[experimental] Ta (cubic, from single-crystal elastic constants, 293 K): bulk modulus = 194.3 GPa
[experimental] HfB2: bulk modulus = 222 GPa
[experimental] Al (approximate): bulk modulus = 74.53 GPa
[experimental] MoN: bulk modulus = 345 GPa
[experimental] BaF2 (polycrystal, cubic, 293 K): bulk modulus = 57 GPa
[experimental] PbTe (from single-crystal elastic constants, 200 K): bulk modulus = 42.6 GPa
[experimental] InP: bulk modulus = 72.9 GPa
[experimental] Ta2AlC: bulk modulus = 251 GPa
[experimental] Fe3Al2Si3O12 (Ia-3d, powder, almandine garnet, isothermal, K0' fixed at 2, 298 K): bulk modulus = 173.4 GPa
[experimental] Ta (polycrystal, 293 K): bulk modulus = 197 GPa
[experimental] Fe (soft, 293 K): bulk modulus = 169.8 GPa
[experimental] SnO2 (cassiterite, isothermal, pressure derivative assumed 7): bulk modulus = 218 GPa
[experimental] NaCl (halite, isotropic polycrystalline average): bulk modulus = 24.8 GPa
[experimental] ZnO (P63mc, wurtzite): bulk modulus = 139 GPa
[experimental] TlAl(SO4)2(H2O)12 (alum, from single-crystal elastic constants, 298 K): bulk modulus = 16 GPa
[experimental] CuBr (isothermal): bulk modulus = 36.2 GPa